| Material | E_g (eV) |
|---|---|
| InP | 1.35 |
| GaP | 2.26 |
| AlPO4 | 8.1 |
| Cd3PCl3 | 2.7 |